Experimental results

In the laboratory, YBa2(Cu0.98Ni0.02)4O8 (ceramic, 124 phase, zero resistance, nominal composition) shows a superconducting temperature of 63 K.
In the laboratory, Tl0.5Pb0.5Sr2Ca2Cu3O9 (nominal formula, oxygen content slightly off-stoichiometric (y unspecified)) shows a superconducting temperature of 120 K.